composition, source, work of adhesion [J/m²]
"Al2O3 (a-Al2O3, liquid metal, with Cu)", measured, 0.49